Experimental results

Y(Ba0.75Sr0.25)2Cu3O7 (orthorhombic, oxygen content 7-x) by measurement -> superconducting temperature 87 K
YBa2Cu3O7 (Y-123, onset, 1 mT, interior-seeded infiltration-grown single grain with Y-211 inclusions) by measurement -> superconducting temperature 91.5 K
TlMo3Se3 by measurement -> superconducting temperature 6 K
TlSr2Y0.8Ca0.2Cu2O7 (polycrystal, Tl1212, tetragonal, as-sintered, underdoped, nominal oxygen content) by measurement -> superconducting temperature 34 K